Experimental results

composition, source, work function [eV]
"Ta ((110) face, bcc)", experimental, 4.8
Al ((100) face), experimental, 4.31
Ag (approximate value), experimental, 4.7
Sr (mean of literature values), experimental, 2.35
ReSi2, experimental, 4.02
"Mo (polycrystal, from Li ionization, high temperature)", experimental, 4.28
"Ag (adjusted value, contact potential)", experimental, 4.1
"Te (listed as electronic, not thermal, work function)", experimental, 4.95
"Ag (Fm-3m, (111) face, fcc)", experimental, 4.75
Ag (average for cleanest surfaces), experimental, 4.7
HoB6 (Richardson work function), experimental, 3.42
Ag ((111) face), experimental, 4.48
Th (zero-temperature intercept of linear fit in T), experimental, 3.38
Fe, experimental, 4.72
Al ((111) face), experimental, 4.18
"C (film, multilayer graphene)", experimental, 4.6
Cr5B3 (extrapolated to 0 K from linear high-temperature dependence), experimental, 2.72
"ZnO ((0001) face, Zn-terminated, in UHV)", experimental, 4.3
"Pt ((100) face, fcc)", experimental, 5.84
"Au (polycrystal, clean surface, nominal value)", experimental, 5.1
"LaB6 (average work function, thermionic cathode, sintered or supported on carbon)", experimental, 2.66
Au ((111) face), experimental, 5.68
Bi (approximate), experimental, 4.32
"C (monolayer, graphene, neutral graphene)", experimental, 4.5
CaB6 (extrapolated to 0 K from linear high-temperature fit), experimental, 2.86
Nb (bcc), experimental, 4.3
Zn, experimental, 4.4
Ce, experimental, 2.8
ZnO, experimental, 5.2
GaAs, experimental, 4.8
Al (298 K), experimental, 4.24
HfC, experimental, 3.4